Experimental results

In the laboratory, Tl0.85Cr0.15Sr2CaCu2O7 (polycrystal, Tl-1212, zero resistance, sample also contains Ca0.3Sr0.7CuO2) shows a superconducting temperature of 93 K.
According to lab measurements, YBa2Cu3O7 (melt-grown, oxygen slightly deficient (7-delta)) has a superconducting temperature of 92 K.
In the laboratory, Bi2Sr2CaCu2O8.16 shows a superconducting temperature of 91 K.
In the laboratory, Ti (iodide titanium, 99.99%) shows a superconducting temperature of 0.387 K.
According to lab measurements, YBa2Cu3O6.9 (oxygen content approximate (6+d, d about 0.9)) has a superconducting temperature of 92 K.
In the laboratory, Ba0.86La0.14Fe2As2 (film, onset, epitaxial film) shows a superconducting temperature of 22.4 K.
According to lab measurements, HgBa2Ca4Cu5O12 (Hg-1245, nominal oxygen content, excess oxygen unspecified; optimally doped outer planes) has a superconducting temperature of 108 K.
In the laboratory, GdBa2Cu4O8 (Cmmm, 124, maximum Tc) shows a superconducting temperature of 74 K.
In the laboratory, BaSi2 (P-3m1, EuGe2 type) shows a superconducting temperature of 6.8 K.
In the laboratory, UNi2Al3 (approximate) shows a superconducting temperature of 1 K.
In the laboratory, TlSr1.5Ce0.5CaCu2O7 (Tl-1212, onset) shows a superconducting temperature of 5 K.
According to lab measurements, TaC (Fm-3m, NaCl type) has a superconducting temperature of 9.3 K.